Experimental results

composition	unit cell (experimental)
TlPb4Sb7As2S18 (boscardinite)	a = 8.102 Å
KCl (from 2d of (200))	a = 6.292 Å
Se (α monoclinic)	a = 9.05 Å, b = 9.07 Å, c = 11.61 Å
NaBi(MoO4)2 (I41/a, H0_4 type)	a = 5.28 Å, c = 11.57 Å
HoBa2Cu3O7 (nominal O7)	b = 3.888 Å
Rb2NaMoF6 (Fm-3m, cubic elpasolite)	a = 8.632 Å
(PbS)1.18(TiS2)2 (monoclinic misfit layer, PbS sublattice)	a = 5.755 Å, b = 5.869 Å, c = 17.35 Å
DyMnO3 (orthorhombic perovskite, from nitrate solution, oxygen content not analysed)	a = 5.275 Å, b = 5.828 Å, c = 7.375 Å
Al3Si3N5O3 (β)	a = 7.685 Å
Ti2.67S4 (P63mc, 4H)	a = 3.438 Å
Nb6Ni16Si7 (Fm-3m, Th6Mn23 type (G phase))	a = 11.249 Å
CdAl2Se4 (Fd-3m, spinel, high-pressure phase, made at 4.5 GPa and 400 C)	a = 10.77 Å
C (Fd-3m, film, diamond, CVD film)	a = 3.567 Å
CuCrS2 (rhombohedral)	a = 3.483 Å, c = 18.72 Å
Cs2GaH3(P2O7)2	a = 5.076 Å, b = 7.976 Å, c = 16.898 Å
Nd1.11Fe4B4 (298 K)	a = 7.117 Å
TiO2 (P42/mnm, rutile)	a = 4.599 Å, c = 2.96 Å
Fe2O3 (maghemite (gamma))	a = 8.337 Å, c = 24.99 Å
FeNi2S4 (Fd-3m, powder, violarite)	a = 9.465 Å
Ba7.98Ga15.65Cu0.125Sn30.02 (I-43m, 4.5e+19 carriers per cm³, type-VIII clathrate, n-type, 300 K)	a = 11.594 Å
Na0.33V2O5 (β)	a = 10.039 Å, b = 3.605 Å, c = 15.335 Å
V48Fe12Ti30Cr10 (Im-3m, bcc)	a = 3.038 Å
Ni1.5Cr(CN)6 (powder, Prussian blue type, fcc, hydrated)	a = 10.467 Å
Ni3Al (Pm-3m, powder, L1_2, annealed, 298 K)	a = 3.577 Å
YH3 (P63/mmc, LaF3 type (tysonite))	a = 3.672 Å, c = 6.659 Å
FeRh (Pm-3m, powder, CsCl-type, 52.0 at.% Rh, annealed, faint traces of fcc phase, 298 K)	a = 2.99 Å
CeCo4B (P6/mmm, CeCo4B type, 298 K)	a = 5.005 Å
BH2ClNH3 (orthorhombic, 150 K)	a = 6.703 Å, b = 5.924 Å, c = 8.292 Å
Ba4Sb3LiO12 (Im-3m)	a = 8.217 Å
Co (P63/mmc, α, hcp)	a = 2.512 Å, c = 4.08 Å
BaY2F8	a = 6.97 Å, b = 10.46 Å, c = 4.26 Å
Gd2Co7B3 (P6/mmm, 298 K)	a = 5.076 Å